Laboratory data

Task: give the experimental result for CdO (polycrystal, indirect, degenerate n-type, lower electron concentration (1 to 4e19 cm-3), photocurrent quantum yield spectra).
Answer: band gap 0.9 eV

Task: give the experimental result for KEuSiS4 (monoclinic).
Answer: band gap 1.7 eV

Task: give the experimental result for P (black, orthorhombic).
Answer: band gap 0.3 eV

Task: give the experimental result for GaSb (cubic, direct, 300 K).
Answer: band gap 0.7 eV

Task: give the experimental result for CsCl.
Answer: band gap 8.2 eV

Task: give the experimental result for AsS (realgar).
Answer: band gap 2.5 eV

Q: What band gap has been measured for ZnSe (direct, 300 K)?
A: 2.7 eV.

Task: give the experimental result for AlAs.
Answer: band gap 2.2 eV

Q: What band gap has been measured for TiO2 (tetragonal)?
A: 3.0 eV.

Task: give the experimental result for V2O3 (film, insulating phase, 77 K).
Answer: band gap 0.5 eV

Task: give the experimental result for ZnBi2O6 (approximate, n-type conducting).
Answer: band gap 1.8 eV

Task: give the experimental result for Ga2O3 (β, monoclinic, direct, approximate).
Answer: band gap 4.6 eV

Task: give the experimental result for Si (indirect, 303 K).
Answer: band gap 1.1 eV

Task: give the experimental result for Fe2O3 (α, corundum type).
Answer: band gap 1.9 eV

Q: What band gap has been measured for Si38C5N57 (film, band edge, nanocrystalline film)?
A: 4.7 eV.

Q: What band gap has been measured for TiO2 (I41/amd, anatase, crystalline counterpart of passive film)?
A: 3.2 eV.